composition & method & defect level above the valence band [eV] \\
\hline
Si (acceptor, for In) & experiment & 0.15 \\
GaAs (acceptor, Cu on Ga site, Jahn-Teller distorted, for Cu) & experiment & 0.156 \\
Ge (acceptor, for Ga) & experiment & 0.01 \\
GaAs (double donor, 0/+ transition, for As antisite on Ga site, 6 K) & experiment & 0.75 \\
Ge (donor, for Au) & experiment & 0.043 \\
GaAs (acceptor, substitutional on Ga site, for Ag) & experiment & 0.238 \\
C (Fd-3m, diamond, acceptor, for B) & experiment & 0.3685 \\
GaAs (simple acceptor, ionization energy, for Si) & experiment & 0.035 \\
ZnTe (2+/+ charge transition, for Te vacancy) & experiment & 0.7 \\
SiC (6H, acceptor, D centre, B on Si site, for boron-carbon vacancy pair) & experiment & 0.55 \\
Si (donor, interstitial (uncertain), for Os) & experiment & 0.3 \\
Si (+/0 transition, 3 MeV proton irradiated, 500 K anneal, for divacancy) & experiment & 0.18 \\
GaN (one of four reported levels, for Zn) & experiment & 0.57 \\
SiC (R3m, 15R, acceptor, one of several inequivalent sites, for Ga) & experiment & 0.305 \\
SiC (F-43m, 3C, H3 centre, neutron irradiated, tentative assignment, for Si antisite) & experiment & 0.514 \\
InAs (F-43m, zincblende, shallow acceptor, for Si) & experiment & 0.02 \\
SiC (P63mc, 6H, deep boron D center, acceptor-like, for B-C vacancy pair) & experiment & 0.55 \\
Cs3Sb (film, acceptor, for excess Sb) & experiment & 0.5 \\
Si (acceptor (0/-), DLTS activation energy, for CuH2 complex) & experiment & 0.27 \\
Si (0/+ charge transition, for Si vacancy) & experiment & 0.05 \\
GaAs (acceptor, lower 5T2 level of Cr2+, Ga site, for Cr) & experiment & 0.75 \\
Si (level H143, slow-diffusing, for Hf) & experiment & 0.24 \\
GaAs (acceptor, low concentration, for Zn) & experiment & 0.031 \\
Si (acceptor, listed for muonic-atom analogue, for Al) & experiment & 0.069 \\
Ge (double acceptor, second ionization, for Cr) & experiment & 0.12 \\
Si (donor, substitutional, activation energy, for Au) & experiment & 0.34 \\
SiC (P63mc, 4H, 0/- transition, X defect assigned to this complex, one of two values, for C vacancy with adjacent H) & experiment & 2 \\
Si (double donor, V3(2+), planar configuration, p-type, for trivacancy) & experiment & 0.105 \\
C (Fd-3m, diamond, acceptor, thermal activation energy, for B) & experiment & 0.37 \\
SiC (3C, acceptor, for B) & experiment & 0.73 \\
CdTe (acceptor, A-centre, for Cl_Te-V_Cd complex) & experiment & 0.12 \\
ZnSe (acceptor, Cr2+ to Cr1+, optical (not thermal) ionization energy, for Cr) & experiment & 2.26 \\